In the laboratory, Mg5Ga2 shows a unit cell of a = 13.708 Å, b = 7.017 Å, c = 6.02 Å.

In the laboratory, Ti2Ni0.88Ir3.12B3 (298 K) shows a unit cell of a = 8.598 Å, b = 14.97 Å, c = 3.238 Å.

According to lab measurements, Hg2Co2F6S (Fd-3m, pyrochlore) has a unit cell of a = 10.806 Å.

According to lab measurements, (SnSe)1.05MoSe2 (film, misfit layer compound, MoSe2 subsystem of misfit compound) has a unit cell of a = 3.308 Å.